Experimental results

GaAs (film, (001) face, 1e+16 carriers per cm³, epitaxial Al grown in situ by MBE on As-stabilized c(2x8) surface, with Al) was studied experimentally, and its Schottky barrier for electrons equals 0.7 eV.
GaAs ((100) face, n-type, clean surface, with Ni) was studied experimentally, and its Schottky barrier for electrons equals 0.77 eV.